Measured properties

Experiments find that Y3Al5O12 (Ia-3d, garnet, tetrahedral Al site, for Al-O) has a bond length of 1.8 Å.

Experiments find that MgF2 (P42/mnm, rutile structure, four bonds to shared edges, for Mg-F) has a bond length of 2 Å.

Experiment gives Sn (β, tI4, for Sn-Sn, 298 K) a bond length of 3 Å.

Experiment gives Ba(PO3)2 (polymetaphosphate, mean over all PO4 tetrahedra, for P-O) a bond length of 1.6 Å.

Experiments find that La (hexagonal, for La-La) has a bond length of 3.7 Å.

Experiments find that Na2ZrSi2O7 (P-1, triclinic, shortest of six distances, for Zr-O) has a bond length of 2.1 Å.

Experiments find that YbBO3 (β, in trigonal BO3 units, for B-O) has a bond length of 1.4 Å.

Experiments find that Ga0.49In0.51P (film, Zn-doped, disordered, grown at 700 C, for Ga-P) has a bond length of 2.4 Å.

Experiments find that BaCu (BaCu type, for Cu-Cu) has a bond length of 2.6 Å.

Experiment gives VO2 (P42/mnm, rutile, metal-metal distance, high-temperature phase above about 70 C, for V-V, along c) a bond length of 2.9 Å.

Experiments find that Cs2S6 (S(5)-S(6) bond in S6 chain, for S-S) has a bond length of 2 Å.

Experiments find that RhP3 (Im-3, skutterudite, shorter edge of anion ring, for P-P, 298 K) has a bond length of 2.2 Å.

Experiments find that Ho2Si2O7 (RE Di B, mean over SiO4 tetrahedron, fourth Si site, for Si-O) has a bond length of 1.6 Å.

Experiment gives CaB6 (three-dimensional B network, for B-B) a bond length of 1.7 Å.

Experiments find that H3PO4 (P21/c, monoclinic, shortest P-O bond, to O(I), for P-O, 298 K) has a bond length of 1.5 Å.

Experiment gives CoSi2 (ion-implanted silicide in Si, for Co-Si) a bond length of 2.3 Å.